## KCl (calorimetric, 23 to 550 K)
Lab-measured results
Debye temperature: 230 K

## Ag (from Nernst-Lindemann heat-capacity formula, not Debye function, calorimetric)
Lab-measured results
Debye temperature: 222 K